Values from experiment

composition, source, Young's modulus [GPa]
"Nb (Im-3m, polycrystal, bcc, recrystallised sheet, 873 K)", experimental, 115
Nb (873 K), experimental, 113
"SiC (ceramic, hot-pressed, density 3.1 g/cm3)", experimental, 351
TiB2 (ceramic), experimental, 529
"CsBr (polycrystal, Hill average computed from single-crystal elastic constants, 80 K)", experimental, 26.2
"Be (polycrystal, hcp)", experimental, 287.25
Ag (298 K), experimental, 80.41
"Ni (from elastic compliances, along [111])", experimental, 294
"Si3N4 (ceramic, HIPed, with Mg, Fe, Al, W additives or impurities)", experimental, 310
OsB2, experimental, 410
"Cu (polycrystal, annealed, oxygen-free copper, 298 K)", experimental, 115
"Cu (polycrystal, recrystallised electrolytic copper, 293 K)", experimental, 125
Al2O3 (sapphire), experimental, 400
Tl, experimental, 7.9
Ta2Be17 (1644 K), experimental, 89.6
Na (bcc), experimental, 6.8
Mo (at 273 or 293 K), experimental, 340
"Pt (99.9% Pt, 293 K)", experimental, 173
"Ni (Fm-3m, fcc)", experimental, 207.8
Cr, experimental, 260
SiC, experimental, 411.88
"SiC (β, whisker)", experimental, 581
"MoS2 (film, RF-sputtered ~100 nm film on SiO2, vertically grown crystallites, indentation depth 0-90 nm, 298 K)", experimental, 136
Fe (commercially pure), experimental, 210
Sm, experimental, 50
"Be (hcp, from single-crystal elastic constants, along c)", experimental, 335.6
ThO2 (298 K), experimental, 250
"Ag0.81In0.14Cd0.05 (15 mass% In, 5 mass% Cd, 373 K)", experimental, 76.7
"SiC (whisker, along whisker axis)", experimental, 483
Co (hexagonal), experimental, 209
"Al2O3 (ceramic, indicative value, varies with processing and porosity)", experimental, 380
"Re (hcp, 1366 K)", experimental, 345